Fe0.9523Ni0.0477 (polycrystal, for Ni, 1193 to 1513 K) | experimental | activation energy of diffusion 241 kJ/mol
NaCl (for K, 670 to 930 K) | experimental | activation energy of diffusion 48 kJ/mol
Fe (Im-3m, bcc, for O) | experimental | activation energy of diffusion 86 kJ/mol
Fe (dilute, below 1800 K, for N) | experimental | activation energy of diffusion 75 kJ/mol